| compound | second-harmonic coefficient [pm/V], lab-measured |
|---|---|
| CsH2AsO4 (tetragonal, d36) | 0.402 |
| KNbO3 (at 1064.2 nm, d33) | -20.6 |
| Ba2NaNb5O15 (at 1064.2 nm, chi(2)zyy, equal to 2 d32) | -29.1 |
| KNbO3 (at 1064 nm, d31, mm2 phase) | -12.88 |